Experiments find that KAlSi3O8 (at 589 nm, orthoclase, single value for anisotropic crystal) has a refractive index of 1.52.
Experiment gives Ce(NO3)3 (at 589 nm) a refractive index of 1.575.
Experiment gives NaCr(SiO3)2 (at 589 nm, least principal value) a refractive index of 1.744.
Experiment gives Al(OH)3 (gibbsite, average index) a refractive index of 1.57.
Experiment gives Al2SiO5 (kyanite, natural mineral) a refractive index of 1.72.
Experiments find that BaSO4 (Pnma, at 643 nm, baryte, middle principal value, 292 K) has a refractive index of 1.635.
Experiments find that Sr0.61Ba0.39Nb2O6 (in the basal plane) has a refractive index of 2.37.
Experiment gives KNbO3 (Amm2, at 532 nm, orthorhombic, greatest principal value, 298 K) a refractive index of 2.3813.